Reported measurements

BaB2O4 (at 532 nm, β, in the basal plane) was studied experimentally, and its refractive index equals 1.7.

CaAl2Si7O18(H2O)7 (at 589 nm, stilbite, mean refractive index) was studied experimentally, and its refractive index equals 1.5.

As measured, B2O3 (amorphous, at 589 nm, glass) is found to have a refractive index of 1.4.

NaAlSi2O6 (at 589 nm, jadeite, least principal value) was studied experimentally, and its refractive index equals 1.7.

As measured, (NH4)3RhCl6(H2O) (at 589 nm, orthorhombic, greatest principal value) is found to have a refractive index of 1.8.

As measured, Bi2O3 (at 589 nm, monoclinic, only one index listed) is found to have a refractive index of 2.5.

CaMgSi2O6 (at 589 nm, diopside, synthetic, greatest principal value) was studied experimentally, and its refractive index equals 1.7.

As measured, AlN (P63mc, wurtzite) is found to have a refractive index of 2.1.

NH4NaHPO4(H2O)4 (at 589 nm, monoclinic, least principal value) was studied experimentally, and its refractive index equals 1.4.

As measured, Ca10(PO4)6F2 (P63/m, at 589 nm, fluorapatite, along c) is found to have a refractive index of 1.6.

Mg0.97Fe0.03SiO3 (at 589 nm, orthopyroxene (enstatite), least principal value) was studied experimentally, and its refractive index equals 1.7.

Zn2PO4OH (at 589 nm, middle principal value) was studied experimentally, and its refractive index equals 1.7.